{"formula": "Ni0.67Fe0.33 (for Fe, 1223 to 1473 K)", "source": "experimental", "diffusion prefactor D0 [cm²/s]": 0.03}
{"formula": "InAs (bulk (interior) branch of profile, for Ag, 723 to 1173 K)", "source": "experimental", "diffusion prefactor D0 [cm²/s]": 0.00073}
{"formula": "Ni (for C)", "source": "experimental", "diffusion prefactor D0 [cm²/s]": 0.13}
{"formula": "Ti (β, low-temperature term of two-exponential fit, for Fe, 1200 to 1900 K)", "source": "experimental", "diffusion prefactor D0 [cm²/s]": 0.008}